Laboratory data

YBa2(Cu0.975Zn0.025)3O7 was studied experimentally, and its unit cell equals a = 3.82 Å, b = 3.89 Å, c = 11.673 Å.

As measured, Y5Ge3 (P63/mcm, hexagonal) is found to have a unit cell of a = 8.47 Å, c = 6.35 Å.

As measured, Pt7Li is found to have a unit cell of a = 7.758 Å.

As measured, FeCo (Im-3m, A2 (bcc), 298 K) is found to have a unit cell of a = 2.855 Å.